Laboratory data

formula & method & refractive index \\
\hline
RbHSO4 (at 589 nm, only one index listed) & experiment & 1.473 \\
SiO2 (at 589 nm, tridymite, single value for anisotropic crystal) & experiment & 1.48 \\